composition & method & refractive index \\
\hline
Ni(ClO4)2(H2O)6 (white light, in the basal plane) & experiment & 1.5 \\
Al6Si2O13 (Pbam, at 589 nm, mullite, middle principal value) & experiment & 1.6 \\
PbWO4 (at emission maximum, 420 to 425 nm) & experiment & 2.2 \\
CaMgSi2O6 (C2/c, at 589 nm, diopside, synthetic end-member, greatest principal value) & experiment & 1.7 \\
Na3AlF6 (film, at 500 nm, cryolite) & experiment & 1.4 \\
LiGaO2 (at 660 nm, least principal value) & experiment & 1.7 \\
KAlSiO4 (at 589 nm, kaliophyllite, greatest principal value) & experiment & 1.5 \\
Cu3(MoO4)2(OH)2 (at 589 nm, lindgrenite, least principal value) & experiment & 1.9 \\
BaSO4 (at 589 nm, barite, middle principal value) & experiment & 1.6 \\
HIO3 (at 650 nm, α, axes in IRE convention, c = 5.5379 A, along c, 298 K) & experiment & 1.8 \\
ZnS (powder, commercial pigment, 98% ZnS) & experiment & 2.4 \\
KAlSi3O8 (orthoclase, average) & experiment & 1.5 \\
GaSe (THz range, along c) & experiment & 2.5 \\
S (amorphous, at 589 nm) & experiment & 2 \\
Be3Al2Si6O18 (at 589 nm, beryl, emerald variety (Cr-bearing), average, along c) & experiment & 1.6 \\
CaB2Si2O8 (at 589 nm, danburite) & experiment & 1.6 \\